Laboratory data

formula, source, melting point [°C]
Al2O3 (hexagonal), lab-measured, 2050
InF3, lab-measured, 1170
K3TiBr6 (congruent), lab-measured, 662
"Cs (Im-3m, bcc)", lab-measured, 28.4
"BaBr2 (Pnma, PbCl2 type)", lab-measured, 854
Rb2ZnSi3S8 (triclinic), lab-measured, 631
NaNO3, lab-measured, 314
Ho2SnSe5 (congruent), lab-measured, 1140